composition	density (experimental) [g/cm³]
AlO(OH) (Cmcm, boehmite)	3.01
SiO2 (amorphous, film, LPCVD from SiCl2H2+N2O at 900 C, contains Cl)	2.2